{"formula": "Ag2MnSnS4 (agmantinite, orthorhombic, calculated from X-ray cell)", "source": "measured", "density [g/cm³]": 4.574}